{"formula": "Dy (α hcp, 298 K)", "source": "measured", "heat capacity [J/(mol K)]": 27.71}